Values from experiment

- Al2O3 (673 K): linear thermal expansion coefficient (experimental) 8 10⁻⁶/K
- Zn (polycrystal, hot rolled, with grain, 298 K): linear thermal expansion coefficient (experimental) 32.4 10⁻⁶/K
- Si (diamond structure, 298 K): linear thermal expansion coefficient (experimental) 2.6 10⁻⁶/K
- SiO2 (amorphous, fused silica, 298 K): linear thermal expansion coefficient (experimental) 0.42 10⁻⁶/K
- Ho (P63/mmc, hcp, 298 K): linear thermal expansion coefficient (experimental) 11.2 10⁻⁶/K
- Th0.941U0.059O2 (Fm-3m, fluorite, 293 to 1623 K): linear thermal expansion coefficient (experimental) 10.37 10⁻⁶/K
- RbBr (Fm-3m, rocksalt, 293 K): linear thermal expansion coefficient (experimental) 37.5 10⁻⁶/K
- Hf2SnC: linear thermal expansion coefficient (experimental) 8.1 10⁻⁶/K
- GaAs (F-43m, 300 K): linear thermal expansion coefficient (experimental) 5.73 10⁻⁶/K
- TiO2 (P42/mnm, ceramic, rutile): linear thermal expansion coefficient (experimental) 8.3 10⁻⁶/K
- Al2O3 (ceramic, 99% alumina): linear thermal expansion coefficient (experimental) 6.5 10⁻⁶/K
- LiNbO3 (trigonal, along c, 298 K): linear thermal expansion coefficient (experimental) 4 10⁻⁶/K
- BaMgF4 (along b, 298 K): linear thermal expansion coefficient (experimental) 21 10⁻⁶/K
- CsBSi2O6 (Ia-3d, powder, boropollucite, cubic, 293 to 773 K): linear thermal expansion coefficient (experimental) 2 10⁻⁶/K
- Te (in the basal plane, 295 K): linear thermal expansion coefficient (experimental) 29.1 10⁻⁶/K
- ZrSiO4 (zircon, along c, 298 to 873 K): linear thermal expansion coefficient (experimental) 4.7 10⁻⁶/K
- U (beta, tetragonal high-temperature phase, along a): linear thermal expansion coefficient (experimental) 23 10⁻⁶/K
- CaMgSi2O6 (diopside, along c): linear thermal expansion coefficient (experimental) 7.4 10⁻⁶/K
- BaZr0.8Y0.2O3 (perovskite, oxygen-deficient (O3-delta), in vacuum, 373 to 1123 K): linear thermal expansion coefficient (experimental) 9.65 10⁻⁶/K
- SrWO4 (I41/a, scheelite, along b): linear thermal expansion coefficient (experimental) 10 10⁻⁶/K
- Be (P63/mmc, hcp, transverse direction, 573 K): linear thermal expansion coefficient (experimental) 18 10⁻⁶/K
- B4C (trigonal): linear thermal expansion coefficient (experimental) 5.5 10⁻⁶/K
- Al (Fm-3m, fcc, 293 K): linear thermal expansion coefficient (experimental) 25 10⁻⁶/K
- Mg4Al10Si2O23 (sapphirine): linear thermal expansion coefficient (experimental) 8.2 10⁻⁶/K
- NiFe3N (4 to 293 K): linear thermal expansion coefficient (experimental) 5.96 10⁻⁶/K
- BaZr0.8Y0.2O3 (ceramic, cubic perovskite, ambient or dry air, oxygen-deficient (3-delta), 373 to 1073 K): linear thermal expansion coefficient (experimental) 8 10⁻⁶/K
- Sn (body-centred tetragonal, 273 to 373 K): linear thermal expansion coefficient (experimental) 23.5 10⁻⁶/K
- Ag (cubic, 298 K): linear thermal expansion coefficient (experimental) 20 10⁻⁶/K
- SiC (reinforcement particles): linear thermal expansion coefficient (experimental) 4.7 10⁻⁶/K
- Tm2O3 (ceramic, sintered 48 h at 1100 C, 373 to 573 K): linear thermal expansion coefficient (experimental) 7.1 10⁻⁶/K
- SnO2 (P42/mnm, rutile, mean, one-third of volume expansion): linear thermal expansion coefficient (experimental) 3.4 10⁻⁶/K
- Mg (polycrystal, extruded, melt deposited, >99.9% purity, 0.05% porosity): linear thermal expansion coefficient (experimental) 28.6 10⁻⁶/K